By experiment, one obtains for Ca4MgAl4(PO4)6(OH)4(H2O)12 (montgomeryite) a monoclinic angle β of 91.55 °. By experiment, one obtains for Na2SO4(H2O)10 (mirabilite) a monoclinic angle β of 107.7 °. By experiment, one obtains for NbSe3 (monoclinic) a monoclinic angle β of 109.47 °. By experiment, one obtains for SnIP a monoclinic angle β of 110.06 °. Measurements on S2N2 (143 K) yield a monoclinic angle β of 106.43 °. Measurements on Se4.7S3.3 (alpha-selenium type, monoclinic, approximate composition) yield a monoclinic angle β of 90.8 °. By experiment, one obtains for Ca3Si2O7 (monoclinic) a monoclinic angle β of 119.59 °. By experiment, one obtains for RbGaBP2O8(OH) (monoclinic) a monoclinic angle β of 102.53 °. Measurements on NH4HgCl2(SCN) yield a monoclinic angle β of 92.84 °. By experiment, one obtains for Li2ZnGeS4 (β, monoclinic) a monoclinic angle β of 90.7 °. By experiment, one obtains for CaSO4(H2O)2 (gypsum) a monoclinic angle β of 118.6 °. Measurements on Li2PdF6 (Na2SnF6 type) yield a monoclinic angle β of 117 °. By experiment, one obtains for RbMnF4 (5 K) a monoclinic angle β of 90.67 °. Measurements on Na2S2O4 yield a monoclinic angle β of 118.85 °. By experiment, one obtains for InSn2Bi3Se8 (monoclinic) a monoclinic angle β of 115.73 °. By experiment, one obtains for Na9Sm(Si2Se6)2 (monoclinic, 173 K) a monoclinic angle β of 107.18 °. Measurements on Sr(PO3)2 (β) yield a monoclinic angle β of 90.64 °. Measurements on BiB3O6 (α) yield a monoclinic angle β of 105.62 °. Measurements on HAl(UO2)4(PO4)4(H2O)16 (sabugalite) yield a monoclinic angle β of 96.16 °. By experiment, one obtains for K5Mn2B2P5O19(OH)2 (monoclinic) a monoclinic angle β of 101.46 °. Measurements on Cu2Al2(AsO4)2(OH)4(H2O) (luetheite) yield a monoclinic angle β of 101.8 °. Measurements on AmB9O13(OH)4(H2O) yield a monoclinic angle β of 90.073 °. By experiment, one obtains for LiH3(SeO3)2 (monoclinic, ferroelectric, 298 K) a monoclinic angle β of 105.2 °. Measurements on Re2O7(H2O)2 yield a monoclinic angle β of 112 °.